Values from experiment

- Ce2(SO4)3(H2O)8 (Cmce, orthorhombic): density (lab-measured) 2.9 g/cm³
- Al2O3 (ceramic, porosity below 1%): density (lab-measured) 3.9 g/cm³
- Sn (metallic): density (lab-measured) 7.3 g/cm³
- Pd2SnCu (Pmmm, cabriite, X-ray density): density (lab-measured) 11 g/cm³
- Al (373.2 K): density (lab-measured) 2.7 g/cm³
- CeC2 (tetragonal): density (lab-measured) 5.6 g/cm³
- Pt0.826Rh0.174 (from specific gravity): density (lab-measured) 20 g/cm³
- AgI (P63mc, β, wurtzite): density (lab-measured) 5.7 g/cm³
- CuAl(SO4)2Cl(H2O)14 (P-1, aubertite, measured specific gravity): density (lab-measured) 1.8 g/cm³
- Nb (Im-3m, bcc (A2), 293 K): density (lab-measured) 8.6 g/cm³
- Yb2(SO4)3(H2O)8 (monoclinic): density (lab-measured) 3.3 g/cm³
- ZnAl2O4 (Fd-3m, spinel, X-ray density from cell): density (lab-measured) 4.6 g/cm³
- Sm (293 K): density (lab-measured) 7.5 g/cm³
- Pu (C2/m, β, body-centered monoclinic, high-temperature phase): density (lab-measured) 18 g/cm³
- KAlSi2O6 (leucite, specific gravity): density (lab-measured) 2.5 g/cm³
- Na2HgSn2Se6 (tetragonal, calculated from X-ray cell): density (lab-measured) 5.1 g/cm³
- Al2SiO5 (Pnma, sillimanite, calculated from X-ray cell): density (lab-measured) 3.2 g/cm³
- PtCl4(H2O)4: density (lab-measured) 2.4 g/cm³
- Al2(SO4)3(H2O)18 (monoclinic, 298 K): density (lab-measured) 1.7 g/cm³
- TeO2 (P43212, paratellurite): density (lab-measured) 6 g/cm³
- Nb3Al: density (lab-measured) 7.2 g/cm³
- Bi5Te3 (tetradymite group, rhombohedral, synthetic): density (lab-measured) 8.4 g/cm³
- UN (Fm-3m, NaCl type, theoretical (fully dense)): density (lab-measured) 14 g/cm³
- GeO2 (amorphous, 290 K): density (lab-measured) 3.6 g/cm³